Laboratory data

| composition | isomer shift [mm/s], measured |
|---|---|
| Sn0.01Fe2.99O4 (ceramic, spinel, relative to BaSnO3 source, for Sn, 298 K) | 0.195 |
| YbPb3 (relative to YbAl2, for Yb, 4.2 K) | -0.12 |
| (NH4)3SbCl6 (relative to SnO2 (or CaSnO3) source, source also at 80 K, for Sb, 80 K) | -17.2 |
| Mn2SnO4 (Fd-3m, spinel, relative to SnO2, for Sn, 79 K) | 0.2 |
| Fe2(SO4)3 (monoclinic, relative to α-iron foil, Fe(1) site, for Fe, 27.9 K) | 0.59 |
| GeTe (against ZnTe source, for Te, 77 K) | 0 |
| EuSe (151Eu, Eu2+, against Eu2O3, for Eu, 298 K) | -12.65 |
| Sn2Fe(CN)6 (relative to SnO2, for Sn, 120 K) | 3.162 |
| FeOOH (akaganeite, relative to Fe metal; 463 kOe component, for Fe, 77 K) | 0.48 |
| FeTiO3 (R-3, ilmenite, against metallic iron at room temperature; ilmenite in lunar rock, for Fe, 77 K) | 1.2 |
| FeOOH (beta, for Fe) | 0.4 |
| Sm2O3 (149Sm, against SmF3, for Sm) | 0.04 |
| Fe3O4 (Fd-3m, inverse spinel, B-site Fe2.5+, relative to metallic Fe at room temperature, for Fe, 298 K) | 0.65 |
| Eu0.5Y1.5PdSi3 (against SmF3 source, R2 site, for Eu, 2 K) | -9.1 |
| Fe2.83O4 (against metallic Fe; Fe3+ A + B sites, for Fe, 77 K) | 0.42 |
| Mg1.678Fe0.273Mn0.016Ca0.021Ti0.001Cr0.018Si1.982Al0.012O6 (orthopyroxene, relative to alpha iron, Fe2+ at M2 site, for Fe, 80 K) | 1.26 |
| (NH4)2FeF5(H2O) (powder, relative to iron metal at RT, for Fe, 300 K) | 0.417 |
| NbSn2 (relative to BaSnO3 source, for Sn) | 2.26 |
| KI (127I, relative to ZnTe, for I) | 0.14 |
| EuHPO4 (151Eu, Eu2+, against Eu2O3, for Eu, 298 K) | -13.71 |
| SnS (relative to BaSnO3, for Sn, 295 K) | 3.23 |
| EuB6 (153Eu 103-keV transition, relative to Eu2O3, for Eu, 4.2 K) | 16.2 |
| CoFeF5(H2O)2 (Fe3+ site, relative to metallic iron at RT, for Fe, 76 K) | 0.53 |
| AuHo (against Pt source; phase with no quadrupole splitting listed, for Au, 4.2 K) | 7.05 |